{"formula": "TaCl5 (monoclinic)", "source": "experimental", "heat of fusion [kJ/mol]": 46.44}
{"formula": "Li2CO3 (monoclinic)", "source": "experimental", "heat of fusion [kJ/mol]": 44.77}
{"formula": "P (α-white)", "source": "experimental", "heat of fusion [kJ/mol]": 0.627}
{"formula": "NaCN", "source": "experimental", "heat of fusion [kJ/mol]": 17.53}
{"formula": "CrCl2", "source": "experimental", "heat of fusion [kJ/mol]": 31.4}
{"formula": "Tl (β)", "source": "experimental", "heat of fusion [kJ/mol]": 4.2}
{"formula": "ZnSe", "source": "experimental", "heat of fusion [kJ/mol]": 56}
{"formula": "Zn (hcp)", "source": "experimental", "heat of fusion [kJ/mol]": 6.698}
{"formula": "TbBr3", "source": "experimental", "heat of fusion [kJ/mol]": 31.5}
{"formula": "LiNO3(H2O)3 (congruent melting)", "source": "experimental", "heat of fusion [kJ/mol]": 36.4}
{"formula": "HgI2 (β)", "source": "experimental", "heat of fusion [kJ/mol]": 18.83}
{"formula": "Ne (solid)", "source": "experimental", "heat of fusion [kJ/mol]": 0.3345}
{"formula": "CaCl2 (Pnnm, orthorhombic C35)", "source": "experimental", "heat of fusion [kJ/mol]": 29.36}
{"formula": "SnI2 (C2/m)", "source": "experimental", "heat of fusion [kJ/mol]": 18}
{"formula": "Mg", "source": "experimental", "heat of fusion [kJ/mol]": 8.48}
{"formula": "InF3", "source": "experimental", "heat of fusion [kJ/mol]": 64}